composition, source, zone-centre TO phonon [THz]
"Si (Fd-3m, diamond)", lab-measured, 15.68
SiC, lab-measured, 23.9
GaAs, lab-measured, 8.1
"Ge (Fd-3m, diamond, TO and LO degenerate at zone centre, 300 K)", lab-measured, 9.02
AlSb, lab-measured, 9.6
"MgO (Fm-3m, film, rock salt, 300 K)", lab-measured, 12.05
AgCl (298 K), lab-measured, 3.09
BP, lab-measured, 24.6
"Ge (Raman frequency, rounded)", lab-measured, 9
GaSb (cubic), lab-measured, 6.92